compound & method & band gap [eV] \\
\hline
Cu2O (cuprite) & experiment & 1.9 \\
CdS & experiment & 2.44 \\
CuInSnSe4 (tetragonal) & experiment & 0.71 \\
BaTiO3 (n-type) & experiment & 3.3 \\
SiO2 (gate oxide) & experiment & 9.0 \\
ZnO (P63mc, wurtzite, 0 K) & experiment & 3.44 \\
GaSe (indirect, bulk) & experiment & 2.1 \\
SiC (zincblende) & experiment & 2.3 \\